According to lab measurements, Si (donor, for V-Zn pair) has a defect level above the valence band of 0.29 eV.
In the laboratory, Si (donor, for Cu-Cu pair) shows a defect level above the valence band of 0.09 eV.
According to lab measurements, GaP (A-centre, thermal activation enthalpy, hole emission to valence band, for Cu) has a defect level above the valence band of 0.547 eV.
According to lab measurements, Si (donor, substitutional, for Co) has a defect level above the valence band of 0.41 eV.
According to lab measurements, LiNbO3 (acceptor, thermal activation energy for hole escape, for Li vacancy) has a defect level above the valence band of 0.54 eV.
According to lab measurements, InP (acceptor, for Si) has a defect level above the valence band of 0.03 eV.
In the laboratory, Si (electron-irradiated p-type, for aluminum interstitial-aluminum substitutional pair) shows a defect level above the valence band of 0.25 eV.
In the laboratory, Si (donor, <111> pair, for Fe-In pair) shows a defect level above the valence band of 0.27 eV.
In the laboratory, SiC (F-43m, 3C, acceptor, optical ionisation energy, for B) shows a defect level above the valence band of 0.73 eV.
According to lab measurements, Ge (acceptor, second ionization level (E2), for Cr) has a defect level above the valence band of 0.12 eV.
According to lab measurements, GaAs (acceptor, for Si) has a defect level above the valence band of 0.03 eV.
According to lab measurements, Si (single donor, (0/+), for divacancy) has a defect level above the valence band of 0.2 eV.
In the laboratory, Ge (donor, D+ state, for Co) shows a defect level above the valence band of 0.081 eV.
According to lab measurements, Ge (substitutional, single acceptor 0/-, p-type Ge, apparent activation energy, for Ni) has a defect level above the valence band of 0.217 eV.
In the laboratory, Si (for Mn) shows a defect level above the valence band of 0.13 eV.
According to lab measurements, Si (interstitial, single donor (0/+), corrected for capture cross-section activation energy, for Fe) has a defect level above the valence band of 0.39 eV.
According to lab measurements, GaN (C on N site, green luminescence band (2.4 eV), for C) has a defect level above the valence band of 0.54 eV.
In the laboratory, Ge (double acceptor, second level, for Cd) shows a defect level above the valence band of 0.16 eV.
According to lab measurements, ZnTe (deep acceptor, for Cu) has a defect level above the valence band of 0.15 eV.
In the laboratory, ZnO (acceptor, approximate, for Na) shows a defect level above the valence band of 0.3 eV.
In the laboratory, Si (ion-implanted, for Zn) shows a defect level above the valence band of 0.26 eV.
According to lab measurements, GaAs (F-43m, zincblende, acceptor, for Zn) has a defect level above the valence band of 0.029 eV.
In the laboratory, GaAs (film, hole trap, thermal emission activation energy, MBE layer, for Cr) shows a defect level above the valence band of 0.78 eV.
In the laboratory, Ge (for Cd) shows a defect level above the valence band of 0.06 eV.